Reported measurements

When BaZr0.25Ti0.75O3 (film, perovskite, textured 0.4 um film on (100) LaAlO3, zero field, at 7.9 GHz, 293 K) is measured, the static permittivity is 413.
When CsBr (cubic, at 2 MHz, 298 K) is measured, the static permittivity is 6.51.
When Gd2(Ti0.8Sn0.2)2O7 (pyrochlore, approximate value) is measured, the static permittivity is 80.
When Si (cubic) is measured, the static permittivity is 12.
Researchers measured SiO2 (amorphous, average low-frequency value, 298 K) and found that its static permittivity is 3.8.
Researchers measured AlN (direction not distinguished) and found that its static permittivity is 8.5.
When S (aged casting, at 400 MHz) is measured, the static permittivity is 3.9.
Researchers measured Be3Al2Si6O18 (P6/mcc, beryl, in the basal plane, 298 K) and found that its static permittivity is 7.
When NaNO2 (at 3.3 GHz, along b) is measured, the static permittivity is 4.18.
Researchers measured SiO2 (quartz, at 30 MHz, 290 to 295 K) and found that its static permittivity is 4.27.
Researchers measured Be3Al2Si6O18 (beryl, at 400 MHz, along c) and found that its static permittivity is 5.52.
Researchers measured InSb (cubic) and found that its static permittivity is 17.7.
When PbNb2O6 (eps33, constant stress, along c) is measured, the static permittivity is 225.
When (K0.49Na0.51)0.98Li0.02(Nb0.77Ta0.18Sb0.05)O3 (ceramic, BaZrO3-modified, along poling axis, constant stress) is measured, the static permittivity is 1210.
When (Pb0.855Nd0.11)(Ti0.94Mn0.02In0.04)O3 (ceramic, perovskite, poled, constant stress, along poling axis, 298 K) is measured, the static permittivity is 248.
When Sr3ZnNb2O9 (ceramic, microwave frequency) is measured, the static permittivity is 40.
When K2Mo2O7 (ceramic, triclinic, at microwave frequency) is measured, the static permittivity is 7.5.
Researchers measured Al2O3 (R-3c, ceramic, corundum, at 1 MHz, 99.5 wt% alumina, commercial substrate) and found that its static permittivity is 9.7.
Researchers measured CaYAlO4 (ceramic, microwave frequency (GHz)) and found that its static permittivity is 18.9.
Researchers measured NaClO3 (eps11, constant stress, 1 kHz, 301 K) and found that its static permittivity is 5.76.
When SiO2 (amorphous, fused silica) is measured, the static permittivity is 3.8.
Researchers measured MgAl2O4 (ceramic, spinel) and found that its static permittivity is 9.2.
Researchers measured LiMgPO4 (ceramic, microwave, sintered at 950 C for 2 h) and found that its static permittivity is 6.4.
When BaTiO3 (tetragonal perovskite, single-domain, constant stress, along a, 298 K) is measured, the static permittivity is 4100.